## Ti (purity above 99%, 296 K)
Experimental results
thermal conductivity: 21.6 W/(m K)

## CdS (polycrystal, pressed, 100 K)
Experimental results
thermal conductivity: 41.8 W/(m K)